Reported measurements

Si (for P, 1403 to 1678 K) | measured | diffusion prefactor D0 0.074 cm²/s
Pr (polycrystal, α, for Ag, 886 to 1040 K) | measured | diffusion prefactor D0 0.14 cm²/s